| compound | thermal conductivity [W/(m K)], measured |
|---|---|
| Fe | 76 |
| BaY2O4 (approximate value, 1273 K) | 2 |
| TiO2 (rutile, along a, 311 K) | 5.5 |
| Yb (298 K) | 38 |
| ZnSe (Cr2+ doped laser material, 298 K) | 18 |
| Al2O3 (R-3c, ceramic, corundum, 373 K) | 30 |
| Si3N4 (293 K) | 20 |
| Hf0.60Zr0.25Ti0.15NiSn0.975Sb0.025 (half-Heusler, 298 K) | 6.4 |
| W (polycrystal, 200 K) | 197 |
| Ni (fcc, 573 K) | 64 |
| MnSi1.75 (lattice part, Wiedemann-Franz carrier part subtracted, along c) | 2.5 |
| Zn (pure, 573.15 K) | 101 |
| Pt0.44Rh0.56 (400 K) | 52 |
| LiMgPO4 (ceramic, sintered tape) | 7.1 |
| CaF2 (Fm-3m, fluorite, 373 K) | 7.9 |
| ZnO (hexagonal, mean over crystal axes, 150 K) | 134 |
| Cu0.706Zn0.294 (293 K) | 111 |
| MoSi2 (293 K) | 49 |
| TiN (Fm-3m, B1, 298 K) | 19 |
| K2Cr2O7 (perpendicular to main crystal axis, 273 K) | 2.1 |
| HgTe (p-type, 1e18-1e19 cm-3 acceptors, 150 K) | 5 |
| SiC (ceramic, sintered, dense) | 140 |
| Al2O3 (R-3c, ceramic, α, 99% alumina ceramic) | 38 |
| Cr (373 K) | 88 |
| Ag (nominal value, 300 K) | 430 |
| TiB2 (ceramic, hot pressed, about 98% dense, 298 K) | 62 |
| NaCl (80 K) | 34 |
| Al2O3 | 40 |
| AlN (ceramic, sintered with 5 mass% Y2O3 at 1810 C, powder made with H2, 3.34 g/cm3) | 156 |
| BaTiO3 (300 K) | 4.1 |
| Fe (iron listed with 0.1% C, 373 K) | 66 |
| Si3N4 (ceramic, β, approximate; reaction-bonded and post-sintered 60 h at 1900 C, 2 mol% Y2O3 and 5 mol% MgO additives) | 170 |